Tl (298.15 K) by measurement -> heat capacity 26.32 J/(mol K)
Ag2SO4 (298 K) by measurement -> heat capacity 131.4 J/(mol K)
Be (300 K) by measurement -> heat capacity 16.2 J/(mol K)
Cu0.9933Sn0.0067 (polycrystal, 1.25 wt% Sn) by measurement -> heat capacity 24 J/(mol K)
NaCl (Fm-3m, halite, 298 K) by measurement -> heat capacity 50.2 J/(mol K)
SiC (6H, 300 K) by measurement -> heat capacity 28.6 J/(mol K)
Zn3N2 (298 K) by measurement -> heat capacity 107.5 J/(mol K)
Ir (fcc, 273 K) by measurement -> heat capacity 24.9 J/(mol K)
NiTi2 (298 K) by measurement -> heat capacity 74.98 J/(mol K)
Co (293 K) by measurement -> heat capacity 24.68 J/(mol K)
Na2SO4 (298.15 K) by measurement -> heat capacity 127.2 J/(mol K)
MgO (Fm-3m, periclase, 298.15 K) by measurement -> heat capacity 37.11 J/(mol K)
MgCO3 (R-3c, magnesite, 298 K) by measurement -> heat capacity 75.52 J/(mol K)
Cr3Si (298.15 K) by measurement -> heat capacity 90.16 J/(mol K)
Zr (273 to 373 K) by measurement -> heat capacity 25.5 J/(mol K)
Ag by measurement -> heat capacity 23 J/(mol K)
Th (mean over temperature range, 273 to 373 K) by measurement -> heat capacity 27.8 J/(mol K)
Cu (293 K) by measurement -> heat capacity 25.4 J/(mol K)
SrUO4 (α, 298.15 K) by measurement -> heat capacity 130.62 J/(mol K)
SiO2 (amorphous, fused silica, labelled Cv in source, 300 K) by measurement -> heat capacity 46.5 J/(mol K)
Sn (β (white), 298.15 K) by measurement -> heat capacity 26.99 J/(mol K)
Si (298 K) by measurement -> heat capacity 19.99 J/(mol K)
Al2SiO4F2 (topaz, 295 K) by measurement -> heat capacity 155 J/(mol K)
CaSO4(H2O)0.5 (298 K) by measurement -> heat capacity 119.7 J/(mol K)
CaMg(CO3)2 (dolomite, mean over 0-100 C, 273 to 373 K) by measurement -> heat capacity 171 J/(mol K)
CaO (Fm-3m, rock salt, 293 K) by measurement -> heat capacity 42.6 J/(mol K)
U3O8 (298.15 K) by measurement -> heat capacity 237.9 J/(mol K)
Tb (P63/mmc, hcp) by measurement -> heat capacity 28.6 J/(mol K)
OsS2 (Pa-3, cubic, 298 K) by measurement -> heat capacity 62.18 J/(mol K)
Pu (298 K) by measurement -> heat capacity 33.7 J/(mol K)
GaAs (lightly doped, 300 K) by measurement -> heat capacity 46.6 J/(mol K)
Al2SiO4F2 (topaz, mean over range, 273 to 373 K) by measurement -> heat capacity 161.5 J/(mol K)